As measured, SiC (film, polycrystalline or amorphous membrane) is found to have a linear thermal expansion coefficient of 4.7 10⁻⁶/K. Re (P63/mmc, hcp, 298 to 1273 K) was studied experimentally, and its linear thermal expansion coefficient equals 6.9 10⁻⁶/K. As measured, ZrO2 (293 to 1273 K) is found to have a linear thermal expansion coefficient of 10 10⁻⁶/K. As measured, Ba0.25Sr0.75NdCoCuO6 (double perovskite, oxygen-deficient (O6-delta), wide-range average, may include chemical expansion, 298 to 1173 K) is found to have a linear thermal expansion coefficient of 17 10⁻⁶/K. Mo (273 to 373 K) was studied experimentally, and its linear thermal expansion coefficient equals 4.9 10⁻⁶/K. As measured, LiAlSi2O6 (spodumene, along a, 297 to 1033 K) is found to have a linear thermal expansion coefficient of 3.8 10⁻⁶/K. As measured, Al (commercially pure, 293 K) is found to have a linear thermal expansion coefficient of 23 10⁻⁶/K. As measured, UN (Fm-3m, NaCl type) is found to have a linear thermal expansion coefficient of 8.6 10⁻⁶/K. NH4Br (solid, 306.6 K) was studied experimentally, and its linear thermal expansion coefficient equals 62 10⁻⁶/K. As measured, Cu (electrolytic tough pitch C11000, 298 K) is found to have a linear thermal expansion coefficient of 17 10⁻⁶/K. BN (F-43m, cubic) was studied experimentally, and its linear thermal expansion coefficient equals 4.3 10⁻⁶/K. As measured, RbI (Fm-3m, NaCl type) is found to have a linear thermal expansion coefficient of 42 10⁻⁶/K.